Reported measurements

| compound | ferroelectric Curie temperature [°C], experimental |
|---|---|
| Bi0.62Pb0.38Mg0.31Ti0.69O3 (ceramic, sintered at 1100 C) | 428.5 |
| PbBi2Ta2O9 (Bi4Ti3O12-related layered perovskite) | 430 |